Values from experiment

Zr(KPO4)2(H2O)3 (self-diffusion in ion exchanger, for K, 298 K) | lab-measured | diffusion coefficient 8.2e-13 cm²/s
Tl (P63/mmc, alpha, hcp, for Tl, in the basal plane, 461 K) | lab-measured | diffusion coefficient 7.81e-12 cm²/s
Ge (for Li, 1100 K) | lab-measured | diffusion coefficient 1.3e-05 cm²/s
Fe (Im-3m, ferrite (α, bcc), derived from literature diffusion measurements, for C, 873 K) | lab-measured | diffusion coefficient 2.2e-07 cm²/s
Cu0.775Zn0.225 (α, chemical interdiffusion coefficient, read from a curve, for Zn, 1057 K) | lab-measured | diffusion coefficient 3.1e-09 cm²/s
ZnO (in 700 torr oxygen, for O, 1414 K) | lab-measured | diffusion coefficient 3.2e-15 cm²/s
Si (for Ca, 1373 K) | lab-measured | diffusion coefficient 6e-14 cm²/s
Au0.0125Cu0.9875 (polycrystal, for Cu, 1133 K) | lab-measured | diffusion coefficient 1.83e-10 cm²/s